Measured properties

compound	activation energy of diffusion (measured) [kJ/mol]
Ce (polycrystal, γ, below 1003 K, for Co)	35.6
Be (P63/mmc, hcp, for Be)	166
Be (P63/mmc, hcp, for Be, 923 to 1473 K)	160.8
Ni (polycrystal, for Fe, 1223 to 1643 K)	252.9
Pu (polycrystal, δ, for Pu, 594 to 715 K)	126.4
Ag0.987Pb0.013 (for Pb, 978 to 1048 K)	161.2
V (for V, 997 to 1915 K)	310
Fe (Im-3m, polycrystal, α, ferromagnetic, for Ag, 973 to 1033 K)	278
Ti (for Co, 1173 to 1873 K)	128.1
Al2O3 (R-3c, corundum, for O, 1853 to 2113 K)	788
Mo0.15Ti0.85 (polycrystal, for U, 1173 to 1673 K)	249.5
Au (for Au)	174.5
TiN (δ, N composition range varies with temperature, for N)	376.8
Ge (interstitial, for Li)	44.3
Fe (Im-3m, α, for C)	82.5
Cu (polycrystal, for As, 1083 to 1348 K)	176.3
Mg (P63/mmc, hcp, for Mg, along c)	134.7
Fe0.95Mn0.05 (for Fe, 1263 to 1513 K)	255
Cu (vacancy mechanism, for Zn)	184
V (polycrystal, for S, 1320 to 1520 K)	142.4
Fe (Fm-3m, γ (fcc), for H)	41.6
Th0.98U0.02O2 (>95% dense, reactor irradiated, for Te, 1290 to 1790 K)	490
Ge (for H, 1073 to 1183 K)	36.5
Fe3Al (A2/B2, approximate composition, for Ni)	310